Values from experiment

formula	Néel temperature (experimental) [K]
UPd2Al3 (hcp)	14.5